When La (Debye fit near T = 0.3 theta, calorimetric) is measured, the Debye temperature is 130 K. When C (Fd-3m, diamond, 0 K limit, derived from elastic constants, elastic) is measured, the Debye temperature is 2240 K. When NaF (low-temperature limit, calorimetric) is measured, the Debye temperature is 492 K. Researchers measured MgO (calorimetric) and found that its Debye temperature is 750 K.